Experimental results

Researchers measured BaTiO3 (ceramic, poled piezoelectric ceramic, eps33 along poling axis) and found that its static permittivity is 1700. When MgO (at 60 Hz) is measured, the static permittivity is 9.65. Researchers measured Y2O3 (ceramic, plasma-sprayed coating, at 10 kHz) and found that its static permittivity is 11.83. Researchers measured HfO2 (film, typical of thicker ALD films) and found that its static permittivity is 16. Researchers measured NH4HSO4 (along c, 298 K) and found that its static permittivity is 16. Researchers measured BaZr0.25Ti0.75O3 (film, perovskite, polycrystalline film on Pt/Ti/SiO2/Si, zero bias field, at 100 kHz) and found that its static permittivity is 507. When Na2Mo2O7 (ceramic, microwave, 8.415 GHz) is measured, the static permittivity is 12.9. Researchers measured SrSnO3 (ceramic, perovskite, at 1 MHz, 293 K) and found that its static permittivity is 18. When MgNb2O6 (ceramic, at microwave frequency) is measured, the static permittivity is 21.4. When Ba0.88Pb0.12TiO3 (ceramic) is measured, the static permittivity is 600. When MgWO4 (eps11 component, 5-500 kHz, 298 K) is measured, the static permittivity is 18. Researchers measured Pb0.92La0.08(Zr0.69Ti0.31)0.98O3 (ceramic, perovskite, at 1 kHz, hot-pressed, undoped PLZT 8/69/31, 305 K) and found that its static permittivity is 5764. Researchers measured BaTiO3 (ceramic, eps11, poled ceramic) and found that its static permittivity is 1450. Researchers measured BaCoF4 (at 100 MHz, along b, 298 K) and found that its static permittivity is 22. Researchers measured Al2O3 and found that its static permittivity is 8.7. When Si0.63C0.37 (amorphous, film, hydrogenated) is measured, the static permittivity is 6.3. When K0.42Na0.52Li0.04Ag0.02Nb0.91Ta0.05Sb0.04O3 (at 1 kHz) is measured, the static permittivity is 1478. When AlN (ceramic) is measured, the static permittivity is 8. Researchers measured Ca2Ta2O7 (ceramic, monoclinic weberite polytype, microwave frequency, corrected for porosity) and found that its static permittivity is 22.6. When GaAs (effective value for photorefractive grating) is measured, the static permittivity is 13.2. When La1.2Y0.8O3 (film, hexagonal, sputtered, annealed at 600 C in N2) is measured, the static permittivity is 26. When BaTiO3 (along ferroelectric axis, approximate, along c, 298 K) is measured, the static permittivity is 160. Researchers measured Si3N4 (amorphous, film, at 0.1 to 50 kHz) and found that its static permittivity is 5.5. Researchers measured Bi1.5ZnNb1.5O7 (ceramic, cubic pyrochlore, at 3.5 GHz) and found that its static permittivity is 150. When ZnO (film, effective thin-film value, clamped, along c) is measured, the static permittivity is 10.9. Researchers measured SrHfO3 and found that its static permittivity is 28. When NaF (Fm-3m, NaCl type) is measured, the static permittivity is 4.9. Researchers measured AlN (ceramic, 170 W/m/K grade substrate) and found that its static permittivity is 9. Researchers measured La2ZnTiO6 (ceramic, microwave frequency, sol-gel powder) and found that its static permittivity is 30. Researchers measured AlAs (zincblende) and found that its static permittivity is 10. When Ga2O3 (β, semi-insulating, 20 kHz to 1 MHz, along b, 298 K) is measured, the static permittivity is 10.87. Researchers measured La0.1Li0.1NaBa1.8Nb5O15 (orthorhombic tungsten bronze, along c, 298 K) and found that its static permittivity is 710.